{"formula": "Fe4N (ordered fcc)", "source": "experimental", "unit cell": "a = 3.791 Å"}